Task: give the experimental result for Fe81B10Si9 (amorphous).
Answer: Curie temperature 662 K

Task: give the experimental result for YMnO3 (film, hexagonal, ferromagnetic phase in highly compressively strained regions with apical oxygen vacancies, film on Al2O3, from Curie-Weiss fit).
Answer: Curie temperature 43 K

Q: What Curie temperature has been measured for RbNiF3?
A: 145 K.

Task: give the experimental result for RuSr2GdCu2O8 (film, Ru-1212, triple perovskite, approximate, in 10 kG field, film with about 35% impurity phases).
Answer: Curie temperature 150 K

Q: What Curie temperature has been measured for Dy0.1Er0.9Al2 (listed as T_C or temperature of peak magnetocaloric effect)?
A: 18 K.

Task: give the experimental result for Sm2(Co0.2Fe0.8)17.
Answer: Curie temperature 541 K

Task: give the experimental result for Er (transition to conical ferromagnetic structure, from a magnetically ordered phase).
Answer: Curie temperature 20 K

Task: give the experimental result for CoFeAlO4 (Fd-3m, spinel).
Answer: Curie temperature 420 K